By experiment, one obtains for UAu2Si2 (I4/mmm, ThCr2Si2 type, annealed at 800 C) a unit cell of a = 4.214 Å, c = 10.274 Å.

Measurements on CaBa(CO3)2 (alstonite, natural, 4.25 wt% SrO) yield a unit cell of a = 4.99 Å, b = 8.77 Å, c = 6.11 Å.